{"formula": "C (Fd-3m, diamond)", "source": "lab-measured", "bulk plasmon energy [eV]": 33.3}
{"formula": "In", "source": "lab-measured", "bulk plasmon energy [eV]": 11.5}
{"formula": "Pb", "source": "lab-measured", "bulk plasmon energy [eV]": 14}
{"formula": "Pt (most intense loss band, displaced and broadened by interband transitions)", "source": "lab-measured", "bulk plasmon energy [eV]": 23}
{"formula": "Ti", "source": "lab-measured", "bulk plasmon energy [eV]": 17.6}
{"formula": "SiO2 (amorphous)", "source": "lab-measured", "bulk plasmon energy [eV]": 23.5}
{"formula": "Al (film)", "source": "lab-measured", "bulk plasmon energy [eV]": 14.7}
{"formula": "Mg (characteristic loss seen in multiples)", "source": "lab-measured", "bulk plasmon energy [eV]": 10.7}
{"formula": "MoS2", "source": "lab-measured", "bulk plasmon energy [eV]": 21}
{"formula": "Ge (approximate value)", "source": "lab-measured", "bulk plasmon energy [eV]": 16}
{"formula": "Si", "source": "lab-measured", "bulk plasmon energy [eV]": 16.5}
{"formula": "Li (energy where real permittivity is zero)", "source": "lab-measured", "bulk plasmon energy [eV]": 6.6}
{"formula": "CdSe", "source": "lab-measured", "bulk plasmon energy [eV]": 17}
{"formula": "PbTe", "source": "lab-measured", "bulk plasmon energy [eV]": 14.1}
{"formula": "Si (amorphous)", "source": "lab-measured", "bulk plasmon energy [eV]": 16.1}
{"formula": "C (graphite, pi electron plasmon, q perpendicular to c, in the basal plane)", "source": "lab-measured", "bulk plasmon energy [eV]": 7.2}
{"formula": "HfS2 (pi plasmon only, q perpendicular to c, in the basal plane)", "source": "lab-measured", "bulk plasmon energy [eV]": 4.8}
{"formula": "MgO", "source": "lab-measured", "bulk plasmon energy [eV]": 22.4}
{"formula": "Bi", "source": "lab-measured", "bulk plasmon energy [eV]": 15}
{"formula": "Bi2Sr2CaCu2O8 (low-energy charge-carrier plasmon, at zero momentum transfer, in the basal plane)", "source": "lab-measured", "bulk plasmon energy [eV]": 1}
{"formula": "Pb", "source": "lab-measured", "bulk plasmon energy [eV]": 13.5}
{"formula": "V", "source": "lab-measured", "bulk plasmon energy [eV]": 21.8}
{"formula": "ZnO (P63mc, wurtzite, along c)", "source": "lab-measured", "bulk plasmon energy [eV]": 18.8}
{"formula": "Ti3SiC2", "source": "lab-measured", "bulk plasmon energy [eV]": 21}
{"formula": "BaF2 (film, plasmon of metal-ion outer p electrons, not the valence plasmon)", "source": "lab-measured", "bulk plasmon energy [eV]": 26.4}
{"formula": "PbTe", "source": "lab-measured", "bulk plasmon energy [eV]": 14.2}
{"formula": "C70 (fullerene solid, pi+sigma plasmon)", "source": "lab-measured", "bulk plasmon energy [eV]": 25.2}
{"formula": "In (plasma radiation peak under electron bombardment, not energy loss)", "source": "lab-measured", "bulk plasmon energy [eV]": 11.8}
{"formula": "Al (maximum of optically derived energy-loss function)", "source": "lab-measured", "bulk plasmon energy [eV]": 15.2}
{"formula": "SN (polymeric (SN)x, conduction-electron plasmon, approximate, along b)", "source": "lab-measured", "bulk plasmon energy [eV]": 2.5}
{"formula": "Ag (screened plasma energy where real permittivity crosses zero, from optical data)", "source": "lab-measured", "bulk plasmon energy [eV]": 3.8}
{"formula": "Sn", "source": "lab-measured", "bulk plasmon energy [eV]": 13.7}